compound, source, activation energy of diffusion [kJ/mol]
"Hf (α, for Cr, 1183 to 2173 K)", measured, 214
"Li (for Cu, 362 to 420 K)", measured, 41.9
"NaCl (approximate value, for Na)", measured, 173
"Zr (α, for Mn, 893 to 1123 K)", measured, 126.4
"Al0.9990Si0.0010 (polycrystal, for Zn, 673 to 837 K)", measured, 119.5
"Ti (for Sn, 1223 to 1873 K)", measured, 132.3
"CeO2 (nominally undoped, probably extrinsic (impurity-influenced), for O)", measured, 89
"UO2 (for U, 1893 to 2283 K)", measured, 410.9
"Au (for Au, 900 to 1200 K)", measured, 165
"Ni54.6Al45.4 (Pm-3m, B2, for Ni, 1050 to 1500 K)", measured, 278
"Zr (polycrystal, for Mn, 1173 to 1473 K)", measured, 140.7
"Y (polycrystal, α, for Fe, 1173 to 1603 K)", measured, 85
"Fe3Si (Fm-3m, DO3, for Fe)", measured, 158
"Nb (lattice diffusion, T >= 273 K, for H)", measured, 10.215
"Fe0.996Mo0.004 (for Mo, 1023 to 1148 K)", measured, 314
"InPd (polycrystal, for Pd, 996 to 1327 K)", measured, 243